Reported measurements

composition	heat capacity (measured) [J/(mol K)]
CuF2 (298 K)	65.6
Cr2(SO4)3 (R-3, hexagonal, 298 K)	281.4
Al2O3 (κ, 298.15 K)	80.73
LiNbO3	96